{"formula": "PuO (fcc)", "source": "measured", "unit cell": "a = 4.961 Å"}
{"formula": "CaSnSi3O9(H2O)2 (stokesite)", "source": "measured", "unit cell": "a = 14.41 Å, b = 11.61 Å, c = 5.23 Å"}
{"formula": "Si3N4 (P63/m, powder, β)", "source": "measured", "unit cell": "a = 7.606 Å"}
{"formula": "DyAl (DyAl type)", "source": "measured", "unit cell": "a = 5.8 Å, b = 11.4 Å, c = 5.62 Å"}
{"formula": "Cs2LiGaF6 (2L elpasolite, Cs2LiGaF6 type)", "source": "measured", "unit cell": "a = 6.249 Å, c = 5.086 Å"}
{"formula": "BaCa2Al6Si9O30(H2O)2 (armenite)", "source": "measured", "unit cell": "a = 10.69 Å, c = 13.898 Å"}
{"formula": "Zr", "source": "measured", "unit cell": "a = 3.22 Å"}
{"formula": "Sb5O7I (4MC (gamma))", "source": "measured", "unit cell": "a = 6.766 Å, b = 25.458 Å, c = 13.405 Å"}
{"formula": "CoTe2 (P-3m1, CdI2 type, quenched)", "source": "measured", "unit cell": "a = 3.784 Å, c = 5.403 Å"}
{"formula": "Na2ZnSn2S6 (orthorhombic)", "source": "measured", "unit cell": "c = 7.285 Å"}
{"formula": "La2.1Pb2Bi5.9S14", "source": "measured", "unit cell": "a = 21.259 Å, b = 4.042 Å, c = 28.172 Å"}
{"formula": "Co2NbGa (Heusler)", "source": "measured", "unit cell": "a = 5.95 Å"}
{"formula": "SmCoSi (P4/nmm, PbFCl type)", "source": "measured", "unit cell": "a = 4.01 Å, c = 6.776 Å"}
{"formula": "IF5 (monoclinic, 153 K)", "source": "measured", "unit cell": "a = 18.2 Å, b = 6.86 Å, c = 15.16 Å"}
{"formula": "LaTl3 (A3)", "source": "measured", "unit cell": "a = 3.45 Å, c = 5.52 Å"}
{"formula": "K4Ni(NO2)6 (J2_1 or related structure)", "source": "measured", "unit cell": "a = 10.49 Å"}
{"formula": "Na2Fe3Al2Si8O22(OH)2 (ferro-glaucophane, 298 K)", "source": "measured", "unit cell": "a = 9.6 Å, b = 17.87 Å, c = 5.3 Å"}
{"formula": "BeSO4 (I-4, tetragonal)", "source": "measured", "unit cell": "a = 4.493 Å, c = 6.894 Å"}
{"formula": "Sr(IO3)2 (monoclinic)", "source": "measured", "unit cell": "a = 12.99 Å, b = 7.899 Å, c = 8.072 Å"}
{"formula": "BaFe15O23 (X, 298 K)", "source": "measured", "unit cell": "a = 5.88 Å, c = 84.11 Å"}
{"formula": "UO2.34 (oxidised at 150 C, broadened lines, slight loss of cubic symmetry)", "source": "measured", "unit cell": "a = 5.4 Å"}
{"formula": "HgBr2 (HgBr2 type, orthorhombic)", "source": "measured", "unit cell": "a = 4.624 Å, b = 6.798 Å, c = 12.445 Å"}
{"formula": "Cr2GaC (P63/mmc)", "source": "measured", "unit cell": "a = 2.88 Å, c = 12.61 Å"}
{"formula": "IrSe2 (IrSe2 type, orthorhombic, Pnam setting)", "source": "measured", "unit cell": "a = 20.94 Å, b = 5.93 Å, c = 3.74 Å"}
{"formula": "CeIrIn5 (tetragonal)", "source": "measured", "unit cell": "a = 4.674 Å, c = 7.501 Å"}
{"formula": "TmHg3 (P63/mmc, Ni3Sn type)", "source": "measured", "unit cell": "a = 6.491 Å, c = 4.856 Å"}
{"formula": "Al2O3 (ι, orthorhombic)", "source": "measured", "unit cell": "c = 2.92 Å"}
{"formula": "BaF2 (Fm-3m, cubic)", "source": "measured", "unit cell": "a = 6.184 Å"}
{"formula": "PuF4 (monoclinic)", "source": "measured", "unit cell": "a = 12.59 Å, c = 8.29 Å"}
{"formula": "Pd (Fm-3m, fcc)", "source": "measured", "unit cell": "a = 3.879 Å"}
{"formula": "PbBi2Te4 (trigonal)", "source": "measured", "unit cell": "c = 41.677 Å"}
{"formula": "Cs0.84Sn0.84Bi3.16Te6 (orthorhombic)", "source": "measured", "unit cell": "a = 6.261 Å, b = 28.479 Å, c = 4.321 Å"}